Np2PdGa3 | measured | magnetic order ferromagnetic
Fe2Sc (Fd-3m, MgCu2 type) | measured | magnetic order ferromagnetic
Fe3(PO4)O3 (R3m) | measured | magnetic order antiferromagnetic
Fe0.5Li0.5Cr2O4 (spinel) | measured | magnetic order ferrimagnetic
BaFe18O27 (W-type hexagonal ferrite) | measured | magnetic order ferrimagnetic
CoS2 (pyrite) | measured | magnetic order ferromagnetic
Er (low temperature, below an intermediate antiferromagnetic phase) | measured | magnetic order ferromagnetic
Fe3Pd | measured | magnetic order ferromagnetic
Tb2RhSi3 (AlB2-derived hexagonal) | measured | magnetic order antiferromagnetic
LaCoAsO | measured | magnetic order ferromagnetic
CoCs2Cl4 | measured | magnetic order antiferromagnetic
ErNi2Fe2B (as-cast, 1/4/1 phase as majority constituent) | measured | magnetic order ferrimagnetic
LaCoPO (P4/nmm, ZrCuSiAs type) | measured | magnetic order ferromagnetic
NaMnF3 (perovskite, G-type, canted at low temperature) | measured | magnetic order antiferromagnetic
Fe2O3 (α, with weak ferromagnetism) | measured | magnetic order antiferromagnetic
BaMnZnFe16O27 (W-type hexagonal ferrite) | measured | magnetic order ferrimagnetic
Co3AlC0.59 (Pm-3m, perovskite) | measured | magnetic order ferromagnetic
TmNi2B2C (incommensurate spin-density wave) | measured | magnetic order antiferromagnetic
GdFeAl (P63/mmc, MgZn2 type) | measured | magnetic order ferromagnetic
ErRh4B4 (re-entrant superconductor, below lower transition) | measured | magnetic order ferromagnetic
RhMnAs (below 158 K; ferromagnetic from 158 to 200 K) | measured | magnetic order antiferromagnetic
(NH4)2IrCl6 | measured | magnetic order antiferromagnetic
BiFeO3 (R3c, rhombohedral R3c, G-type with long-period (~62 nm) spin cycloid) | measured | magnetic order antiferromagnetic
Fe0.943O (wustite) | measured | magnetic order antiferromagnetic